Measurements on Fe17Lu2 (P63/mmc, Th2Ni17 type) yield a unit cell of a = 8.37 Å, c = 8.26 Å. By experiment, one obtains for Pr0.5Sr0.5MnO3 (powder, orthorhombic perovskite, 298 K) a unit cell of a = 5.391 Å, b = 5.434 Å, c = 7.733 Å. By experiment, one obtains for Ca4H25.184O13.36Si16.4Al7.6O48 (leonhardite (LAU), 15 K) a unit cell of a = 14.69 Å, b = 13.061 Å, c = 7.574 Å. By experiment, one obtains for CaC2 (I4/mmm, C11) a unit cell of a = 3.88 Å, c = 6.38 Å. Measurements on Ag8GeTe6 (P4232, γ, 293 K) yield a unit cell of a = 11.57 Å. By experiment, one obtains for Sr2FeReO6 (I4/mmm, double perovskite) a unit cell of a = 5.561 Å, c = 7.9 Å. By experiment, one obtains for BaZn (Pm-3m, CsCl type) a unit cell of a = 4.09 Å. By experiment, one obtains for Ag41.7In43.2Yb15.1 (Pa-3, 2/1 approximant, Tsai-type) a unit cell of a = 24.869 Å.